{"formula": "Nb3Al (Pm-3n, A15, metastable, argon jet quenched from 1940 C)", "source": "experimental", "unit cell": "a = 5.18 Å"}
{"formula": "W2C0.84 (P-31m, powder, ε-Fe2N type)", "source": "experimental", "unit cell": "a = 5.181 Å, c = 4.722 Å"}
{"formula": "Cs2PtF6 (powder, hexagonal)", "source": "experimental", "unit cell": "a = 6.22 Å, c = 5.01 Å"}
{"formula": "CsHgBr3 (perovskite, cubic perovskite cell)", "source": "experimental", "unit cell": "a = 5.78 Å"}
{"formula": "Rb2SnCl6 (Fm-3m, cubic, 293 K)", "source": "experimental", "unit cell": "a = 10.137 Å"}
{"formula": "KNO3 (R3m, 398 K)", "source": "experimental", "unit cell": "a = 5.45 Å, c = 9.13 Å"}
{"formula": "Mg6Al2(OH)16CO3(H2O)4 (hydrotalcite, rhombohedral, a and c both doubled relative to observed cell)", "source": "experimental", "unit cell": "a = 6.13 Å, c = 46.15 Å"}
{"formula": "Ba(Ca0.5U0.5)O3 (Fm-3m, (NH4)3FeF6 type)", "source": "experimental", "unit cell": "a = 8.67 Å"}
{"formula": "Be2V (P63/mmc, C14)", "source": "experimental", "unit cell": "a = 4.385 Å, c = 7.13 Å"}
{"formula": "Cd3Sc2Ge3O12 (Ia-3d, garnet)", "source": "experimental", "unit cell": "a = 12.458 Å"}
{"formula": "SrFe0.975S0.025O3 (powder, cubic, oxygen-deficient (3-delta, delta unspecified), heated in O2)", "source": "experimental", "unit cell": "a = 3.864 Å"}
{"formula": "NbCoSb (F-43m, polycrystal, half-Heusler, hot pressed at 1100 C, trace Nb3Sb)", "source": "experimental", "unit cell": "a = 5.896 Å"}
{"formula": "Ag2Si2O5", "source": "experimental", "unit cell": "a = 6.53 Å, b = 15.68 Å, c = 4.97 Å"}
{"formula": "HI (low-temperature, face-centred tetragonal, face-centred tetragonal cell, 4.2 K)", "source": "experimental", "unit cell": "a = 5.987 Å"}
{"formula": "Mg4Si6O15(OH)2(H2O)6 (sepiolite)", "source": "experimental", "unit cell": "a = 5.255 Å, b = 26.97 Å, c = 13.5 Å"}
{"formula": "Li(N2H5)SO4 (Pbn21 setting)", "source": "experimental", "unit cell": "a = 8.97 Å, b = 9.91 Å, c = 5.18 Å"}
{"formula": "RuZr (Pm-3m, CsCl type)", "source": "experimental", "unit cell": "a = 3.25 Å"}
{"formula": "Gd3Fe2Al3O12 (Ia-3d, garnet)", "source": "experimental", "unit cell": "a = 12.267 Å"}
{"formula": "SnS2 (vapor transport, 750-700 C)", "source": "experimental", "unit cell": "a = 3.651 Å, c = 5.904 Å"}
{"formula": "BSr2Ca4Cu5O13 (tetragonal)", "source": "experimental", "unit cell": "a = 3.837 Å, c = 20.22 Å"}
{"formula": "LiAlSi2O6 (spodumene)", "source": "experimental", "unit cell": "a = 9.52 Å, b = 8.32 Å, c = 5.25 Å"}
{"formula": "SrBi2Ta2O9 (orthorhombic layered perovskite)", "source": "experimental", "unit cell": "b = 5.534 Å, c = 24.984 Å"}
{"formula": "NbS2I2 (triclinic)", "source": "experimental", "unit cell": "a = 6.8 Å, b = 7.23 Å, c = 6.77 Å"}
{"formula": "Pt (Fm-3m, fcc, 298 K)", "source": "experimental", "unit cell": "a = 3.931 Å"}